| compound | defect level above the valence band [eV], measured |
|---|---|
| Si (double donor, +/++, for Mn) | 0.25 |
| SiC (P63mc, 6H, deep centre, yellow emission, for boron-related D-centre) | 0.58 |
| SiC (P63mc, 6H, deep donor, V4+/5+ transition, cubic-like sites, optical ionisation threshold, p-type Al-doped, for V, 6 K) | 1.46 |
| Al0.12Ga0.88N (film, acceptor, thermal activation energy, Mg concentration 3e18 cm-3, before irradiation, for Mg) | 0.17 |
| GaN (Zn on Ga site, blue luminescence band, for Zn) | 0.4 |
| Si (ion-implanted impurity, level unstable at room temperature, for O) | 0.41 |
| Si (hole trap, for V-Fe-V complex (vacancy, Fe, vacancy)) | 0.34 |
| Si (donor, <111> pair, for Fe-Ga pair) | 0.25 |
| Ge (acceptor, low concentration, for Au) | 0.5 |
| Si ((+/0) transition, approximate, 40 MeV Si ion irradiated PNP transistor, for interstitial carbon-interstitial oxygen pair) | 0.36 |
| Si (dominant level in n-type, for Au) | 0.56 |
| GaP (F-43m, zincblende, shallow acceptor, P site, for Si) | 0.21 |
| Si (hole trap, for FeV pair (interstitial Fe + vacancy)) | 0.5 |
| Si (Fd-3m, diamond, acceptor, for Al) | 0.067 |
| Si (positive charge state VV(+), for divacancy) | 0.23 |
| GaAs (donor, substitutional, for Ti) | 0.6 |
| GaAs (acceptor on Ga site, for Be) | 0.03 |
| Ge (acceptor, substitutional, 0/-, for Cu) | 0.04 |
| C (Fd-3m, diamond, acceptor, natural type IIb, [B] below 5e16 cm-3, for B) | 0.378 |
| CdTe (acceptor, Cr2+ to Cr1+, optical (not thermal) ionization energy, for Cr) | 1.5 |
| Ge (double acceptor, first ionization level, for Cd) | 0.06 |
| Si (donor, carbon- and oxygen-rich crystals, for C interstitial-O interstitial complex) | 0.38 |
| GaAs (double donor, D+/D0 transition, for As antisite (As on Ga site)) | 0.75 |
| Si (for interstitial Ni-substitutional B pair) | 0.14 |
| SiC (P63mc, 6H, shallow acceptor, hexagonal site (h), for Al) | 0.239 |
| Si (double donor, interstitial Ti, for Ti) | 0.29 |
| Si (hole trap, substitutional Pt, for Pt) | 0.36 |
| GaAs (acceptor, deep, one of two listed levels, for Cu) | 0.47 |
| Si (0/+ transition, emission activation energy, for divacancy) | 0.21 |
| SiC (4H, acceptor, laser-doped, for B) | 0.29 |
| Ge (acceptor, approximate activation energy, for Hg) | 0.1 |
| GaAs (acceptor, Cr3+/Cr2+, isolated Cr on Ga site, for Cr) | 0.8 |